Reported measurements

CsMnF3 (Pm-3m, cubic perovskite (CsMnF3 II), high-pressure phase quenched to ambient conditions) by measurement -> unit cell a = 4.331 Å
PrPdIn (P-62m, Fe2P type) by measurement -> unit cell a = 7.679 Å, c = 4.043 Å
ErBr3 (R-3, FeCl3 type) by measurement -> unit cell a = 7.045 Å, c = 19.148 Å
LaHg2 (P6/mmm, AlB2 type) by measurement -> unit cell a = 4.958 Å, c = 3.64 Å
Mn11Si19 (P-4n2, 298 K) by measurement -> unit cell c = 48.136 Å
Ca2Al(PO4)2(OH) (bearthite) by measurement -> unit cell a = 7.231 Å, b = 5.734 Å, c = 8.263 Å
Cs3AlAs2 by measurement -> unit cell a = 11.458 Å, b = 8.831 Å, c = 19.453 Å
Ca4PtO6 (orthorhombic) by measurement -> unit cell a = 9.164 Å, b = 9.235 Å, c = 6.502 Å
(NH4)2(VO)3(P2O7)2 (α, Pnam setting) by measurement -> unit cell a = 17.497 Å, b = 11.366 Å, c = 7.277 Å
Mg1.14Fe0.86SiS4 (olivine type) by measurement -> unit cell a = 12.586 Å, b = 7.329 Å, c = 5.87 Å
Na0.46Bi0.46Ca0.08Ti0.92Hf0.08O3 (P4bm, ceramic, tetragonal perovskite P4bm, nominal composition, coexisting with R3c phase, 298 K) by measurement -> unit cell a = 5.503 Å, c = 3.889 Å
V (cubic) by measurement -> unit cell a = 3.04 Å
SmBa2Cu3O7 (orthorhombic) by measurement -> unit cell a = 3.843 Å
Rb1.80Na0.20ZrSi3O9(H2O)0.35 (R3, hilairite type, doubled c, Rb-exchanged hilairite, 150 C exchange, 298 K) by measurement -> unit cell a = 10.477 Å, c = 15.377 Å
As2O3 (Fd-3m, senarmontite type) by measurement -> unit cell a = 11.06 Å
BaCeO3 (powder, orthorhombically distorted perovskite, pseudocubic cell parameter) by measurement -> unit cell a = 4.377 Å
TmMo6Se8 (R-3, rhombohedral, hexagonal axes) by measurement -> unit cell a = 9.41 Å, c = 11.71 Å
La1.6Sr0.2Eu0.2CuO4 (powder, tetragonal) by measurement -> unit cell a = 3.767 Å, c = 13.181 Å
InAlMnO4 (R-3m, (1,1)-type) by measurement -> unit cell a = 3.319 Å
TiO2 (α-PbO2 type) by measurement -> unit cell a = 4.55 Å, b = 5.47 Å, c = 4.9 Å
CuGaSe2 (I-42d, chalcopyrite) by measurement -> unit cell a = 5.596 Å, c = 11.004 Å
KRb1.29Cs(NH4)2.71Zn4Sn5S17 (tetragonal) by measurement -> unit cell a = 13.818 Å, c = 10.046 Å
SrB6 (Pm-3m, CaB6 type) by measurement -> unit cell a = 4.19 Å
TiN (Fm-3m, rock-salt (NaCl type), 298 K) by measurement -> unit cell a = 4.241 Å